Laboratory data

When Al (single vacancy; self-diffusion activation energy minus vacancy formation energy) is measured, the vacancy migration energy is 0.64 eV. Researchers measured Al (Fm-3m, fcc) and found that its vacancy migration energy is 0.59 eV. When Fe (pure Fe, no hydrogen implanted, for Fe) is measured, the vacancy migration energy is 0.7 eV. When LiF (anion vacancies in gamma-irradiated crystals, from defect aggregation kinetics, for F) is measured, the vacancy migration energy is 0.6 eV. Researchers measured MgO (slower vacancy species, probably oxygen; purified Norton MgO, edge-on loops, electron irradiation, for O) and found that its vacancy migration energy is 1.95 eV. Researchers measured Ag0.9186Zn0.0814 and found that its vacancy migration energy is 0.64 eV. When Cu (stage III annealing) is measured, the vacancy migration energy is 0.7 eV. Researchers measured NaCl (anion vacancy, for Cl) and found that its vacancy migration energy is 0.85 eV. Researchers measured Cu (Fm-3m, fcc, diffusion activation energy minus positron vacancy formation energy) and found that its vacancy migration energy is 0.78 eV. Researchers measured W and found that its vacancy migration energy is 1.7 eV. When BaF2 (Fm-3m, fluorite, anion vacancy motion enthalpy, for F) is measured, the vacancy migration energy is 0.6 eV. Researchers measured Au (fcc, mono-vacancy) and found that its vacancy migration energy is 0.89 eV. When KCl (cation vacancy, migration enthalpy, for K) is measured, the vacancy migration energy is 0.74 eV. When ZnSe (after electron irradiation, for Zn) is measured, the vacancy migration energy is 1.26 eV. Researchers measured Al (fcc) and found that its vacancy migration energy is 0.61 eV. Researchers measured PbTe (Te-rich p-type, charged Pb vacancy, for Pb) and found that its vacancy migration energy is 0.62 eV. When KBr (anion vacancy, for Br) is measured, the vacancy migration energy is 0.95 eV. When Fe0.992Ni0.008 (effective value in dilute alloy, from dislocation loop growth) is measured, the vacancy migration energy is 1 eV. Researchers measured Nb and found that its vacancy migration energy is 1 eV. Researchers measured NaCl (extrinsic region, below 650 °C, for Na) and found that its vacancy migration energy is 0.72 eV. Researchers measured SiC (F-43m, 3C, negatively charged vacancy, n-type, 750 C annealing stage, for Si) and found that its vacancy migration energy is 2.2 eV. Researchers measured Mg (single-vacancy assignment uncertain) and found that its vacancy migration energy is 0.52 eV. Researchers measured MgO (periclase, for Mg) and found that its vacancy migration energy is 2.2 eV. When Ni (fcc) is measured, the vacancy migration energy is 1.2 eV.